Reported measurements

As measured, Cd (293 to 373 K) is found to have a linear thermal expansion coefficient of 31.8 10⁻⁶/K.

Gd (273 to 373 K) was studied experimentally, and its linear thermal expansion coefficient equals 6.4 10⁻⁶/K.

PuO2 (293 K) was studied experimentally, and its linear thermal expansion coefficient equals 8.71 10⁻⁶/K.

As measured, NaH3(SeO3)2 (monoclinic, along c, 213 K) is found to have a linear thermal expansion coefficient of 16.281 10⁻⁶/K.